{"formula": "MnO (293 K)", "source": "measured", "linear thermal expansion coefficient [10⁻⁶/K]": 12.7}
{"formula": "W (fibre, 373 K)", "source": "measured", "linear thermal expansion coefficient [10⁻⁶/K]": 4.3}
{"formula": "Mg2SiO4 (wadsleyite (β), along a, 300 K)", "source": "measured", "linear thermal expansion coefficient [10⁻⁶/K]": 6}
{"formula": "Al (Fm-3m, fcc, 293 to 373 K)", "source": "measured", "linear thermal expansion coefficient [10⁻⁶/K]": 23.6}
{"formula": "Cu (film, electroless deposit)", "source": "measured", "linear thermal expansion coefficient [10⁻⁶/K]": 16}
{"formula": "MgAl2O4 (spinel)", "source": "measured", "linear thermal expansion coefficient [10⁻⁶/K]": 8.9}
{"formula": "Lu2W3O12 (along a, 473 to 1073 K)", "source": "measured", "linear thermal expansion coefficient [10⁻⁶/K]": -9.7}
{"formula": "CrOBr (along c, 78 to 300 K)", "source": "measured", "linear thermal expansion coefficient [10⁻⁶/K]": 8}